## PbMo6S8 (mean distance within Mo6 cluster, for Mo-Mo)
Experimental results
bond length: 2.7 Å

## LaIr4B4 (P42/n, NdCo4B4 type, shortest metal-metal distance, for Ir-Ir)
Experimental results
bond length: 2.82 Å

## Ag (fcc, for Ag-Ag)
Experimental results
bond length: 2.884 Å

## Pd16S7 (I-43m, cubic, shortest Pd-Pd contact, for Pd-Pd)
Experimental results
bond length: 2.79 Å

## Cs2CuCl4 (flattened tetrahedral CuCl4 ion, for Cu-Cl)
Experimental results
bond length: 2.2 Å

## LiGaBr3 (P21/m, for Ga-Ga)
Experimental results
bond length: 2.404 Å

## NaVSe2 (R-3m, type II, NaCrS2 type, for V-Se, 300 K)
Experimental results
bond length: 2.59 Å

## Zn (P63/mmc, hcp, within the hexagonal layer, for Zn-Zn, in the basal plane)
Experimental results
bond length: 2.66 Å

## LaOF (CaF2 type, for La-(O,F))
Experimental results
bond length: 2.492 Å

## Ho (P63/mmc, A3 (hcp), shorter of two near-neighbour distances, for Ho-Ho, 298 K)
Experimental results
bond length: 3.486 Å

## CaCO3 (calcite, for C-O)
Experimental results
bond length: 1.281 Å

## Ca2RuO4 (Ru-O(2) bond along c, for Ru-O)
Experimental results
bond length: 1.9731 Å